Laboratory data

When AgBr is measured, the optical gap is 2.8 eV.